Reported measurements

composition	refractive index (measured)
GaN (P63mc, wurtzite, average between LO phonon and gap (n infinity), along c, 298 K)	2.4
Na4SiO4 (at 589 nm, greatest principal value)	1.537
SiO2 (amorphous, fused silica, IR window material)	1.46
Ca3SrAl6SO16 (cubic)	1.573
Na21Mg(SO4)10Cl3 (at 589 nm, d'ansite, synthetic)	1.487
AlAs (at wavelength near the band-gap wavelength, 298 K)	3.2
CaSiO3 (at 589 nm, pseudo-wollastonite, least principal value)	1.61
CaCl2 (at 589 nm, hydrophilite, middle principal value)	1.605
SrF2 (at 656.2 nm, 308 K)	1.4365
CdS (at 300 nm)	2.83
KNO3 (at 589 nm, niter, greatest principal value)	1.51
Te (at 5300 nm, along c, 293 K)	6.3
NaNO2 (at 643.8 nm, along a)	1.3442
(NaH2PO3)2(H2O)5 (at 589 nm, middle principal value)	1.4309
Pb2U3P2O16(H2O)5 (at 589 nm, dumontite, middle principal value)	1.89
MgAl2O4 (Fd-3m, at 589 nm, spinel, approximate value)	1.723